Values from experiment

[lab-measured] Ca3Ti2O7 (298 K): heat capacity = 239.59 J/(mol K)
[lab-measured] CsI (293 K): heat capacity = 52.18 J/(mol K)
[lab-measured] BeCl2 (298 K): heat capacity = 65 J/(mol K)
[lab-measured] SiC (ceramic, α, pressureless-sintered dense commercial ceramic): heat capacity = 25.2 J/(mol K)
[lab-measured] Pb3(PO4)2 (298 K): heat capacity = 256.3 J/(mol K)
[lab-measured] LiBr: heat capacity = 52 J/(mol K)
[lab-measured] C (Fd-3m, diamond, 298 K): heat capacity = 5.85 J/(mol K)
[lab-measured] CaCl2 (293 K): heat capacity = 69.9 J/(mol K)